MgCuAl (P63/mmc, C36, MgNi2 type) by measurement -> unit cell a = 5.09 Å, c = 16.7 Å
MnFe2(PO4)2(OH)2(H2O)8 (pseudolaueite) by measurement -> unit cell a = 9.647 Å, b = 7.428 Å, c = 10.194 Å
HfS0.5Se1.5 (P-3m1, CdI2 type) by measurement -> unit cell a = 3.711 Å, c = 6.076 Å
(NH4)2CuFe(CN)6 (perovskite) by measurement -> unit cell a = 10.1 Å